Measured properties

Task: give the experimental result for Er2Ni21.8B6.3 (Fm-3m).
Answer: magnetic order antiferromagnetic

Q: What magnetic order has been measured for PrBa2Cu3O7?
A: antiferromagnetic.